{"formula": "LiAl (Fd-3m, B32 (NaTl type))", "source": "lab-measured", "unit cell": "a = 6.36 Å"}
{"formula": "VO2 (VO2 (B))", "source": "lab-measured", "unit cell": "b = 3.69 Å"}
{"formula": "DyFe3.4Al8.6 (I4/mmm, ThMn12 type)", "source": "lab-measured", "unit cell": "c = 5.02 Å"}
{"formula": "AmB6 (Pm-3m, CaB6 type)", "source": "lab-measured", "unit cell": "a = 4.12 Å"}
{"formula": "UGaPt (P-62m, Fe2P type)", "source": "lab-measured", "unit cell": "a = 7.06 Å"}
{"formula": "Y2NiB10 (298 K)", "source": "lab-measured", "unit cell": "a = 5.56 Å, b = 11.11 Å, c = 4.15 Å"}
{"formula": "Au2Hg (hexagonal, synthetic)", "source": "lab-measured", "unit cell": "a = 13.98 Å, c = 17.2 Å"}
{"formula": "CuMnSb (C1)", "source": "lab-measured", "unit cell": "a = 6.05 Å"}
{"formula": "S (orthorhombic, 298 K)", "source": "lab-measured", "unit cell": "a = 10.45 Å, b = 12.84 Å, c = 24.46 Å"}
{"formula": "Dy7Cl15", "source": "lab-measured", "unit cell": "a = 7.1 Å, b = 48.18 Å, c = 6.67 Å"}
{"formula": "TaS2 (P-3m1, α, CdI2 type)", "source": "lab-measured", "unit cell": "a = 3.35 Å, c = 5.86 Å"}
{"formula": "Pb2Li(PO3)5 (P2/n setting)", "source": "lab-measured", "unit cell": "a = 12.29 Å, b = 9.69 Å, c = 5.52 Å"}
{"formula": "Mg2(PO4)(OH) (holtedahlite)", "source": "lab-measured", "unit cell": "a = 11.19 Å, c = 4.98 Å"}
{"formula": "CoO (F-43m, zinc blende)", "source": "lab-measured", "unit cell": "a = 4.54 Å"}
{"formula": "AlAsO4 (tetragonal, high-pressure phase prepared at 9 GPa and about 900 C)", "source": "lab-measured", "unit cell": "a = 4.36 Å, c = 5.64 Å"}
{"formula": "Tl1.7Ba2Ca1.06Cu2.32O8 (tetragonal, oxygen content 8+delta)", "source": "lab-measured", "unit cell": "a = 3.86 Å, c = 29.39 Å"}
{"formula": "TlPb2Cl5 (hephaistosite)", "source": "lab-measured", "unit cell": "a = 9 Å, b = 7.97 Å, c = 12.57 Å"}
{"formula": "Sr2Al6O11 (orthorhombic)", "source": "lab-measured", "unit cell": "b = 4.88 Å, c = 8.42 Å"}
{"formula": "Pb5Bi6Se14 (monoclinic)", "source": "lab-measured", "unit cell": "c = 21.56 Å"}
{"formula": "CrB2 (hexagonal)", "source": "lab-measured", "unit cell": "a = 2.97 Å"}
{"formula": "V48Fe12Ti30Cr10 (Im-3m, powder, bcc, nominal composition, main phase at 94 wt%, 298 K)", "source": "lab-measured", "unit cell": "a = 3.04 Å"}
{"formula": "AlP", "source": "lab-measured", "unit cell": "a = 5.46 Å"}
{"formula": "(Ni0.857Co0.143)3(Al0.767Ti0.129Nb0.088Hf0.016) (γ′, coherent precipitate in nickel superalloy, before long-term aging)", "source": "lab-measured", "unit cell": "a = 3.6 Å"}
{"formula": "Ca5(SiO4)2(SO4) (ternesite, setting with c < a < b)", "source": "lab-measured", "unit cell": "c = 6.85 Å"}